Values from experiment

RbCaF3 (Pm-3m, perovskite, adiabatic, 298 K) by measurement -> bulk modulus 50 GPa
Re (Reuss value from single-crystal elastic constants, 923 K) by measurement -> bulk modulus 353 GPa
TmSe0.32Te0.68 (isothermal, initial value) by measurement -> bulk modulus 37 GPa
Te by measurement -> bulk modulus 24 GPa